Laboratory data

Pr (298 K) was studied experimentally, and its Young's modulus equals 34 GPa.